Measured properties

[measured] AlTiCrMo (bcc): density = 6 g/cm³
[measured] Li2CO3 (specific gravity relative to water): density = 2.11 g/cm³
[measured] Al (polycrystal, commercial EC grade wire, about 99.6% Al, 293 K): density = 2.703 g/cm³
[measured] NpF6: density = 5 g/cm³
[measured] NaNO2 (orthorhombic, 273 K): density = 2.168 g/cm³
[measured] Li2.67Ba6Sn4.33S16 (cubic, calculated from X-ray cell): density = 3.988 g/cm³
[measured] NaBr(H2O)2 (monoclinic): density = 2.166 g/cm³
[measured] LaN: density = 6.9 g/cm³
[measured] PbS (Fm-3m, galena, given as specific gravity): density = 7.5 g/cm³
[measured] RaBr2 (orthorhombic, 298 K): density = 5.79 g/cm³
[measured] Ca2Nb2O7: density = 4.39 g/cm³
[measured] ZnS (Ag-doped phosphor): density = 4.1 g/cm³
[measured] BaBe(PO4)F (P1, babefphite, measured specific gravity, natural mineral): density = 4.31 g/cm³
[measured] P (P4 molecular): density = 1.82 g/cm³
[measured] PbSeO3 (molybdomenite, monoclinic, directly measured density): density = 7.07 g/cm³
[measured] MgSO4 (Cmcm, orthorhombic): density = 2.96 g/cm³
[measured] PbO2 (P42/mnm, plattnerite): density = 9.375 g/cm³
[measured] PbSe (Fm-3m, rock salt): density = 8.26 g/cm³
[measured] NaAlSi2O6(H2O) (analcime, 298 K): density = 2.258 g/cm³
[measured] Zr(SO4)2(H2O) (P-1, γ, X-ray density): density = 2.95 g/cm³
[measured] Ca3Fe2(SiO4)3 (Ia-3d, andradite, specific gravity): density = 3.9 g/cm³
[measured] TaCl4: density = 4.35 g/cm³
[measured] Na6Mg(B6O7(OH)6)4(H2O)10 (P21/c, rivadavite, calculated from X-ray cell): density = 1.91 g/cm³
[measured] Ta6S (C2/c, directly measured density): density = 15.21 g/cm³